[lab-measured] SiO2 (amorphous, square of refractive index, 293 K): electronic permittivity = 2.13
[lab-measured] Si (optical dielectric constant): electronic permittivity = 12
[lab-measured] Al2O3 (R-3c, 300 K): electronic permittivity = 3.1
[lab-measured] PbTe (4.2 K): electronic permittivity = 34
[lab-measured] ZnS (F-43m, zincblende): electronic permittivity = 5.07
[lab-measured] NaI (Fm-3m, NaCl structure, square of refractive index): electronic permittivity = 2.91
[lab-measured] LiCl: electronic permittivity = 2.7
[lab-measured] As (amorphous, from low-frequency refractive index): electronic permittivity = 14.2
[lab-measured] GaSe (P-6m2, ε, in the basal plane, 298 K): electronic permittivity = 6.71
[lab-measured] CuI (ZnS structure): electronic permittivity = 4.84
[lab-measured] SiC (6H, from analysis of published optical data, along c, 298 K): electronic permittivity = 6.7
[lab-measured] HfO2: electronic permittivity = 4
[lab-measured] HfS2 (P-3m1, CdI2 type, in the basal plane, 298 K): electronic permittivity = 5.3
[lab-measured] GaAs: electronic permittivity = 10.91
[lab-measured] AlN (F-43m, zinc blende): electronic permittivity = 4.2
[lab-measured] PbS (Fm-3m, cubic): electronic permittivity = 17
[lab-measured] GaN (P63mc, wurtzite): electronic permittivity = 5.4
[lab-measured] ZnO (P63mc, wurtzite, in the basal plane, 300 K): electronic permittivity = 3.95
[lab-measured] ZrSiO4 (I41/amd, zircon, above 10^12 Hz): electronic permittivity = 3.84
[lab-measured] InSb (table mostly at 300 K): electronic permittivity = 15.6
[lab-measured] TlBr (square of refractive index): electronic permittivity = 5.4
[lab-measured] RbCl (298 K): electronic permittivity = 2.18
[lab-measured] NaCl (4 K): electronic permittivity = 2.34
[lab-measured] LiNbO3 (along c, 300 K): electronic permittivity = 4.6
[lab-measured] Bi2Se3 (R-3m, trigonal, in the basal plane): electronic permittivity = 29
[lab-measured] CdCr2Se4 (spinel, 79 K): electronic permittivity = 9
[lab-measured] CuBr (ZnS type): electronic permittivity = 4.08
[lab-measured] CdSe (P63mc, wurtzite, along c, 300 K): electronic permittivity = 6.3
[lab-measured] RbI (Fm-3m, NaCl type): electronic permittivity = 2.6
[lab-measured] Gd2O3 (from n squared): electronic permittivity = 4.4
[lab-measured] GaP (F-43m, zincblende): electronic permittivity = 9.04
[lab-measured] PbTe (Fm-3m, 8e+18 carriers per cm³, NaCl type, p-type, Drude fit, 300 K): electronic permittivity = 34.3